Measurements on GaAs ((100) face, effective, 0.1 V reverse bias, n-type, NH4OH-treated surface, NH4OH step first, with Ni) yield a Schottky barrier for electrons of 0.48 eV.